| Material | Eg (eV) |
|---|---|
| CsSnIBr2 | 1.65 |
| sodium bromate (NaBrO3) | 4.85 |